In the laboratory, Ba2MnGe2O7 (ceramic, tetragonal) shows a unit cell of a = 8.52 Å, c = 5.53 Å.
According to lab measurements, Ca6K6Al18Si18O72(H2O)30 (willhendersonite) has a unit cell of a = 9.206 Å, b = 9.216 Å, c = 9.5 Å.
In the laboratory, MnAl2O4 (Fd-3m, galaxite, spinel, 298 K) shows a unit cell of a = 8.258 Å.
In the laboratory, Na2SnS3 (α (low-temperature), monoclinic) shows a unit cell of a = 6.64 Å, b = 11.499 Å, c = 13.439 Å.
In the laboratory, MnP4 (monoclinic 8-layer (8L), 298 K) shows a unit cell of a = 10.513 Å, b = 5.094 Å, c = 21.804 Å.
In the laboratory, Be3Al2Si6O18 (beryl) shows a unit cell of a = 9.227 Å, c = 9.218 Å.
According to lab measurements, Nb6Sn5 (β-Ti6Sn5 type, orthorhombic) has a unit cell of a = 5.656 Å.
In the laboratory, Gd3C (Fm-3m, Fe4N type) shows a unit cell of a = 5.126 Å.
According to lab measurements, VC0.88 (Fm-3m, NaCl type) has a unit cell of a = 4.159 Å.
In the laboratory, Al(OH)3 (gibbsite) shows a unit cell of a = 8.62 Å, b = 5.06 Å, c = 9.7 Å.
In the laboratory, Pb0.884Cd0.116Te (from smooth fit to measured a(T), 300 K) shows a unit cell of a = 6.411 Å.
According to lab measurements, PbFe12O19 (P63/mmc, magnetoplumbite) has a unit cell of a = 5.89 Å, c = 23.09 Å.
In the laboratory, In2Pb2Si2O9 shows a unit cell of a = 7.02 Å, b = 11.39 Å, c = 10.54 Å.
In the laboratory, Al7C3N3 (12H) shows a unit cell of a = 3.226 Å, c = 31.7 Å.
According to lab measurements, SrCdSnS4 (orthorhombic) has a unit cell of a = 20.902 Å, b = 21.063 Å, c = 13.068 Å.
In the laboratory, Dy2Ni15B9 (298 K) shows a unit cell of a = 15.895 Å, b = 11.573 Å, c = 11.229 Å.
In the laboratory, H2O2 (P41212, tetragonal, below -0.9 C) shows a unit cell of a = 4.06 Å, c = 8 Å.
According to lab measurements, Ti (Im-3m, bcc, 1670 K) has a unit cell of a = 3.334 Å.
According to lab measurements, NH4NCO (tetragonal, 298 K) has a unit cell of c = 5.57 Å.
According to lab measurements, Be3Al2Si6O18 (P6/mcc, beryl (emerald), natural emerald, Cr-bearing) has a unit cell of a = 9.21 Å, c = 9.17 Å.
In the laboratory, Yb4Si2O7N2 shows a unit cell of a = 7.47 Å, b = 10.32 Å, c = 10.77 Å.
In the laboratory, Th0.25Y0.32WO4 (cubic) shows a unit cell of a = 7.059 Å.
In the laboratory, Bi2Fe4O9 (powder, secondary phase, calcined at 860 C) shows a unit cell of a = 7.953 Å, b = 8.434 Å, c = 5.993 Å.
According to lab measurements, SrAl4O7 (300 K) has a unit cell of a = 13.039 Å, b = 9.011 Å, c = 5.536 Å.